Reported measurements

When Ba2NiF6 (I422, Bi2NbO5F type) is measured, the unit cell is a = 4.054 Å, c = 16.341 Å. When Ba6Y2Al4O15 (monoclinic) is measured, the unit cell is a = 18.34 Å. When MgAl2O4 (Fd-3m, spinel, flux grown, 293 K) is measured, the unit cell is a = 8.08 Å. When NH4ZnPO4 (hexagonal) is measured, the unit cell is a = 10.67 Å, c = 8.69 Å. When O (Pm-3n, γ, below -218.79 C) is measured, the unit cell is a = 6.83 Å. Researchers measured MnB2 and found that its unit cell is a = 3.009 Å, c = 3.039 Å. When Ba(Rh0.5Nb0.5)O3 (perovskite, (NH4)3FeF6 structure) is measured, the unit cell is a = 8.17 Å. Researchers measured CsPbBr3 (Pm-3m, cubic perovskite) and found that its unit cell is a = 5.874 Å.